formula & method & unit cell \\
\hline
NaLaSe2 (R-3m, α-NaFeO2 type, hexagonal axes) & experiment & a = 4.35 Å, c = 20.79 Å \\
AlCs6Sb3 & experiment & a = 10.85 Å, b = 6.51 Å, c = 12.71 Å \\
NdFe11Ti (I4/mmm, polycrystal, ThMn12 type, melt-spun at 47 m/s, partly amorphous sample) & experiment & a = 8.54 Å \\
Li2Se (antifluorite) & experiment & a = 6.02 Å \\
Ag2.01S (Im-3m, powder, β, argentite type, 503 K) & experiment & a = 4.87 Å \\
C (P63/mmc, graphite) & experiment & a = 2.46 Å, c = 6.73 Å \\
Tl1.1Ba2Ca1.8Cu3.0O9.7 (P4/mmm, tetragonal Tl-1223) & experiment & a = 3.84 Å, c = 15.87 Å \\
Ca2Fe2O5 (orthorhombic) & experiment & c = 5.58 Å \\
Pt5Zn21 (cubic) & experiment & a = 18.12 Å \\
Cu2ZnSiSe4 (orthorhombic) & experiment & a = 7.83 Å \\
NpF5 (I4/m, tetragonal) & experiment & a = 6.53 Å, c = 4.45 Å \\
PbTeO4 (murphyite, monoclinic) & experiment & a = 13.61 Å, b = 5.02 Å, c = 5.58 Å \\